Researchers measured In5Sn0.5S7 (monoclinic) and found that its density is 4.89 g/cm³.